{"formula": "Si (at the melting point, for N, 1687 K)", "source": "lab-measured", "solid solubility [per cm³]": 5e+15}
{"formula": "Si (maximum, for Cu)", "source": "lab-measured", "solid solubility [per cm³]": 1.4e+18}
{"formula": "SiC (P63mc, 6H, maximum, above 2500 C, for In)", "source": "lab-measured", "solid solubility [per cm³]": 9.5e+16}
{"formula": "Si (for Sb, 1473 K)", "source": "lab-measured", "solid solubility [per cm³]": 6e+19}
{"formula": "CdTe (total Au, Au-saturated anneal at Cd pressure 2.5 atm, for Au, 1173 K)", "source": "lab-measured", "solid solubility [per cm³]": 3.2e+19}
{"formula": "Si (for Al, 1373 K)", "source": "lab-measured", "solid solubility [per cm³]": 1.8e+19}
{"formula": "Si (for P, 1323 to 1523 K)", "source": "lab-measured", "solid solubility [per cm³]": 1e+21}
{"formula": "GaSb (at the melting point, for Te)", "source": "lab-measured", "solid solubility [per cm³]": 4e+18}
{"formula": "PbS (saturation of interstitial Ni+, for Ni)", "source": "lab-measured", "solid solubility [per cm³]": 5e+17}
{"formula": "CdTe (maximum, at maximum Cd pressure, for Ga, 1073 K)", "source": "lab-measured", "solid solubility [per cm³]": 1e+20}
{"formula": "Si (for Zn, 1573 K)", "source": "lab-measured", "solid solubility [per cm³]": 5.5e+16}
{"formula": "Si (interstitial oxygen, from Arrhenius fit to measured data, for O, 1686 K)", "source": "lab-measured", "solid solubility [per cm³]": 1.7e+18}
{"formula": "Si (float-zone silicon, equilibrium, at melting point, for C)", "source": "lab-measured", "solid solubility [per cm³]": 3.5e+17}
{"formula": "Si (equilibrium solubility limit, for Bi)", "source": "lab-measured", "solid solubility [per cm³]": 8e+17}
{"formula": "Si (total Fe content, quenched samples, for Fe, 1473 K)", "source": "lab-measured", "solid solubility [per cm³]": 1.5e+16}
{"formula": "Ge (approximate, read from curve, Sb-doped Ge, for Be, 993 K)", "source": "lab-measured", "solid solubility [per cm³]": 1e+16}
{"formula": "Si (for H, 1683 K)", "source": "lab-measured", "solid solubility [per cm³]": 7e+15}
{"formula": "CdTe (total Au, diffused, Cd pressure 9e-3 atm, for Au, 1173 K)", "source": "lab-measured", "solid solubility [per cm³]": 1e+20}
{"formula": "Si (maximum, interstitial, for Li)", "source": "lab-measured", "solid solubility [per cm³]": 6e+19}
{"formula": "SiC (film, (000-1) face, epitaxial growth on (000-1) face, for Al, 2573 K)", "source": "lab-measured", "solid solubility [per cm³]": 7e+20}
{"formula": "Si (old ASTM calibration, for O, 1173 K)", "source": "lab-measured", "solid solubility [per cm³]": 1.2e+17}
{"formula": "Si (for P)", "source": "lab-measured", "solid solubility [per cm³]": 1.3e+21}
{"formula": "SiC (solubility limit, for Ho)", "source": "lab-measured", "solid solubility [per cm³]": 6e+16}
{"formula": "GaAs (maximum, for Li, 1323 K)", "source": "lab-measured", "solid solubility [per cm³]": 4e+19}